{"formula": "Co0.503Ga0.497 (furnace-cooled)", "source": "measured", "density [g/cm³]": 8.91}